Measured properties

Ir (3p1/2, for Ir) by measurement -> core-level binding energy 2909 eV
LiI (4p, for I) by measurement -> core-level binding energy 122.1 eV
Cr (3s, relative to Fermi level, for Cr) by measurement -> core-level binding energy 74.2 eV
Pt (5s1/2, for Pt) by measurement -> core-level binding energy 102 eV